Reported measurements

Fe0.92Zn0.08 (α, chemical diffusion, paramagnetic region, for Zn, 1072 to 1169 K) by measurement -> activation energy of diffusion 233 kJ/mol
Zn (for Zn, along c, 513 to 683 K) by measurement -> activation energy of diffusion 91 kJ/mol
AlNi (polycrystal, for In, 1273 to 1623 K) by measurement -> activation energy of diffusion 243 kJ/mol
LaPO4 (P21/c, monazite, 3He, synthetic, proton-bombarded, 694 um grain, for He) by measurement -> activation energy of diffusion 196 kJ/mol
Co (for Co) by measurement -> activation energy of diffusion 292 kJ/mol
Fe2O3 (α, approximate value, for O) by measurement -> activation energy of diffusion 405 kJ/mol
V (Im-3m, bcc, for C) by measurement -> activation energy of diffusion 116 kJ/mol
Al2O3 (for Am, 1473 to 1703 K) by measurement -> activation energy of diffusion 565 kJ/mol
Ta (polycrystal, for U, 1873 to 2243 K) by measurement -> activation energy of diffusion 353 kJ/mol
Be (protium, absence of trapping, for H) by measurement -> activation energy of diffusion 18 kJ/mol
Fe (Im-3m, polycrystal, α and δ, fit to combined α and δ data, for Mn) by measurement -> activation energy of diffusion 225 kJ/mol
Ta (Snoek peak, Ta-0.1% C, for C, 611 K) by measurement -> activation energy of diffusion 161 kJ/mol